Experimental results

- Zn(OH)2 (amorphous, 291 K): formation enthalpy (lab-measured) -154 kcal/mol
- Ca(OH)2 (298 K): formation enthalpy (lab-measured) -236 kcal/mol
- Cs2O4: formation enthalpy (lab-measured) -141 kcal/mol
- (NH4)2SO4 (298 K): formation enthalpy (lab-measured) -282 kcal/mol